| compound | shear modulus [GPa], experimental |
|---|---|
| Ir (averaged experimental value referred to 0 K, 0 K) | 226.53 |
| Al2BeO4 (chrysoberyl, isotropic aggregate value, 298 K) | 160 |
| Al67Ti25Cr8 (Pm-3m, L1_2) | 75 |
| Al2O3 (R-3c, polycrystal, corundum, polycrystalline average, 298 K) | 163 |
| Mg3Al2Si3O12 (pyrope, garnet, 298 K) | 89 |
| Ni (Fm-3m, fcc) | 85 |
| Cu (polycrystal, commercial sheet) | 45 |
| ThO2 (298 K) | 97.2 |
| Cu0.797Al0.1Zn0.103 (solid solution) | 44.3 |
| Ni (polycrystal, 99.5% commercial purity) | 75.8 |
| SrCl2 (Fm-3m, fluorite) | 16.1 |
| Cu (Fm-3m, fcc) | 45.6 |
| MgAl2O4 (Fd-3m, spinel, natural crystal, isotropic Hashin-Shtrikman average of single-crystal constants, 488 K) | 106 |
| Cu (298 K) | 47 |
| AgBr | 8.8 |
| Ca3TaGa3Si2O14 (langasite type, along a, 290 K) | 42.4 |